Laboratory data

Experiments find that LiAlSi2O6 (spodumene, along c, 297 to 1033 K) has a linear thermal expansion coefficient of 4.8 10⁻⁶/K.
Experiments find that Al2O3 (ceramic, commercial sintered alumina, 99.7 wt% Al2O3, 293 to 773 K) has a linear thermal expansion coefficient of 7.3 10⁻⁶/K.